Values from experiment

Experiments find that Fe2MgO4 has a Curie temperature of 653 K.
Experiments find that Mn3O4 (spinel, Jahn-Teller distorted) has a Curie temperature of 43 K.
Experiment gives CaCu3Fe4O12 a Curie temperature of 210 K.
Experiment gives Cr5S6 (ordered NiAs type, ferrimagnetic above 158 K) a Curie temperature of 305 K.
Experiments find that Mg1.1Fe1.8Ti0.1O4 (Fd-3m, polycrystal, spinel, slowly cooled) has a Curie temperature of 605 K.
Experiment gives Pt0.937Fe0.063 a Curie temperature of 104 K.
Experiments find that Tm2Fe17C2.5 (P63/mmc, Th2Ni17 type, C content approximate) has a Curie temperature of 656 K.
Experiment gives Fe44Pd36P20 a Curie temperature of 319 K.
Experiment gives Gd (polycrystal) a Curie temperature of 289 K.
Experiment gives LaFe11.4Si1.6 a Curie temperature of 208 K.
Experiments find that Tm3Fe5O12 (garnet) has a Curie temperature of 550 K.
Experiment gives CuCr2Te3Br a Curie temperature of 282 K.
Experiments find that Mn3Ga (I4/mmm, DO22) has a Curie temperature of 730 K.
Experiments find that AuFe has a Curie temperature of 300 K.
Experiment gives Co84W6Zr10 (amorphous) a Curie temperature of 726 K.
Experiments find that YCo3CuB has a Curie temperature of 210 K.
Experiment gives Nd0.5Sr0.5MnO3 (Imma, orthorhombic perovskite, at 0.05 T, charge-ordered antiferromagnetic phase forms below about 140 K) a Curie temperature of 260 K.
Experiments find that LuFe3 (R-3m, PuNi3 type) has a Curie temperature of 529 K.
Experiments find that La0.8K0.05Ag0.15MnO3 has a Curie temperature of 300 K.
Experiment gives NpC0.95 a Curie temperature of 190 K.
Experiments find that Nd0.5Ca0.2Sr0.3MnO3 (Pnma, polycrystal) has a Curie temperature of 195 K.
Experiments find that Ho (hexagonal, conical ferromagnetic to helical antiferromagnetic) has a Curie temperature of 20 K.
Experiments find that NiPdF6 has a Curie temperature of 6 K.
Experiments find that Mn0.545Ga0.455 (η, CuAu-type face-centered tetragonal) has a Curie temperature of 605 K.
Experiment gives CuCr2S4 (approximate) a Curie temperature of 335 K.
Experiment gives La0.875Sr0.125MnO3 (polycrystal, approximate, bulk) a Curie temperature of 190 K.
Experiments find that Dy (hcp) has a Curie temperature of 87 K.
Experiment gives CoFe2Se4 (C2/m) a Curie temperature of 125 K.
Experiment gives TlCr5Te7.8 (approximate value) a Curie temperature of 150 K.
Experiments find that La0.5Ca0.4Ag0.1MnO3 has a Curie temperature of 230 K.
Experiments find that Ni83.3Co0.8Mn13.7 (polycrystal, slowly cooled, ordered) has a Curie temperature of 400 K.
Experiments find that Ni(ReO4)2 (powder) has a Curie temperature of 12.5 K.